Laboratory data

Experiments find that Pt (film, at 589.3 nm, electrolytically deposited) has an extinction coefficient of 3.5.